## YNi2B2C (300 K)
Lab-measured results
elastic constant C12: 145 GPa

## SrF2
Lab-measured results
elastic constant C12: 43 GPa

## NaCl
Lab-measured results
elastic constant C12: 13.06 GPa

## Bi12GeO20 (I23, 300 K)
Lab-measured results
elastic constant C12: 29.42 GPa

## ZnO (hexagonal, class 6mm)
Lab-measured results
elastic constant C12: 121.1 GPa

## RbI (300 K)
Lab-measured results
elastic constant C12: 3.776 GPa

## Cu0.99Ge0.01
Lab-measured results
elastic constant C12: 121 GPa

## TiO2 (tetragonal, 4/mmm)
Lab-measured results
elastic constant C12: 173 GPa

## ZnS (F-43m, zincblende, 298 K)
Lab-measured results
elastic constant C12: 63 GPa

## ZnSe (cubic, constant E, 298 K)
Lab-measured results
elastic constant C12: 48.81 GPa

## SiO2 (α-quartz)
Lab-measured results
elastic constant C12: 6.98 GPa

## Ga
Lab-measured results
elastic constant C12: 46.01 GPa